Reported measurements

[lab-measured] Fe (Im-3m, α, to epsilon phase, 298 K): transition pressure = 13 GPa
[lab-measured] Pu (mP16-Pu, to oP4-Am type, 298 K): transition pressure = 37 GPa